Experimental results

formula, source, Curie temperature [K]
"YFe3 (R-3m, PuNi3 type)", lab-measured, 545